Laboratory data

Cd (hexagonal, 298 K) | experimental | elastic constant C13 41 GPa
Sn (white, 77 K) | experimental | elastic constant C13 36 GPa
Hf (P63/mmc, hcp, contains 4.1 mass% Zr, 298 K) | experimental | elastic constant C13 66 GPa
SiO2 (quartz) | experimental | elastic constant C13 12 GPa